{"formula": "Hg0.072Sn0.928 (γ, simple hexagonal)", "source": "experimental", "unit cell": "a = 3.21 Å, c = 2.99 Å"}
{"formula": "CaSO4(H2O)0.5 (bassanite, monoclinic I2, pseudo-orthorhombic cell, axes with b near 6.9 A)", "source": "experimental", "unit cell": "a = 12.015 Å, b = 6.937 Å, c = 12.69 Å"}
{"formula": "MoP (hP2)", "source": "experimental", "unit cell": "a = 3.23 Å"}
{"formula": "ZnIn2S4 (polytype IIa)", "source": "experimental", "unit cell": "c = 24.68 Å"}
{"formula": "PuNi3 (R-3m, PuNi3 type)", "source": "experimental", "unit cell": "a = 5 Å, c = 24.35 Å"}
{"formula": "(NH4)2Zn(SO4)2(H2O)6 (monoclinic)", "source": "experimental", "unit cell": "a = 9.223 Å, b = 12.5 Å, c = 6.237 Å"}
{"formula": "TaB2 (P6/mmm, C32)", "source": "experimental", "unit cell": "a = 3.09 Å, c = 3.28 Å"}
{"formula": "Gd3Co (Fe3C type)", "source": "experimental", "unit cell": "a = 7.031 Å, b = 9.496 Å, c = 6.302 Å"}
{"formula": "NiS2 (Pa-3, powder, pyrite)", "source": "experimental", "unit cell": "a = 5.682 Å"}
{"formula": "KAl2(AlSi3O10)(OH)2 (muscovite, 298 K)", "source": "experimental", "unit cell": "a = 5.203 Å, b = 8.995 Å, c = 20.03 Å"}
{"formula": "NH4NO3 (IV)", "source": "experimental", "unit cell": "a = 5.75 Å, b = 5.45 Å, c = 4.96 Å"}
{"formula": "Cu10Sb3 (P-3, high-temperature, hexagonal)", "source": "experimental", "unit cell": "a = 9.92 Å, c = 4.32 Å"}
{"formula": "PtO2 (orthorhombic)", "source": "experimental", "unit cell": "a = 4.533 Å, b = 4.488 Å, c = 3.138 Å"}
{"formula": "(Na2O)1.29(Al2O3)11 (P63/mmc, beta alumina)", "source": "experimental", "unit cell": "a = 5.594 Å, c = 22.53 Å"}
{"formula": "Cu1.25Ho5Pb2.875S11 (orthorhombic)", "source": "experimental", "unit cell": "a = 3.94 Å, b = 13.022 Å"}
{"formula": "Ti (P63/mmc, α, hcp, phase stable below 880 C)", "source": "experimental", "unit cell": "a = 2.95 Å, c = 4.72 Å"}
{"formula": "C (P63/mmc, hexagonal diamond, 298 K)", "source": "experimental", "unit cell": "a = 2.508 Å, c = 4.175 Å"}
{"formula": "NdRhIn (P-62m, Fe2P type)", "source": "experimental", "unit cell": "a = 7.534 Å, c = 4.028 Å"}
{"formula": "Cu2ZnSiS4 (α, orthorhombic)", "source": "experimental", "unit cell": "c = 6.137 Å"}
{"formula": "CaCl2(NH3)8 (powder)", "source": "experimental", "unit cell": "a = 12.114 Å, b = 7.308 Å, c = 15.083 Å"}
{"formula": "Nd (hexagonal)", "source": "experimental", "unit cell": "a = 3.658 Å, c = 11.799 Å"}
{"formula": "Cu2CdSnS4 (I-42m, cernyite, stannite type)", "source": "experimental", "unit cell": "c = 10.845 Å"}
{"formula": "Ba2MnReO6 (Fm-3m, powder, ordered perovskite)", "source": "experimental", "unit cell": "a = 8.166 Å"}
{"formula": "AgI (Im-3m, α)", "source": "experimental", "unit cell": "a = 5.04 Å"}
{"formula": "CuPb13Sb7S24 (orthorhombic)", "source": "experimental", "unit cell": "a = 24.055 Å, b = 4.129 Å, c = 11.336 Å"}
{"formula": "GdFe1.5Al0.5 (Fd-3m, MgCu2 type (C15))", "source": "experimental", "unit cell": "a = 7.521 Å"}
{"formula": "ZrSiO4 (I41/a, scheelite)", "source": "experimental", "unit cell": "c = 10.45 Å"}
{"formula": "Ni7P3 (cI60)", "source": "experimental", "unit cell": "a = 8.63 Å"}
{"formula": "BeO (P63mc, wurtzite)", "source": "experimental", "unit cell": "a = 2.68 Å, c = 4.37 Å"}
{"formula": "Ca2MgSi2O7 (P-421m, akermanite)", "source": "experimental", "unit cell": "a = 7.835 Å, c = 5.009 Å"}
{"formula": "Yb0.991Fe4Sb12 (Im-3, filled skutterudite)", "source": "experimental", "unit cell": "a = 9.156 Å"}
{"formula": "FeCrTi0.3Zr0.7H3.2 (P63/mmc, MgZn2 type)", "source": "experimental", "unit cell": "a = 5.308 Å, c = 8.631 Å"}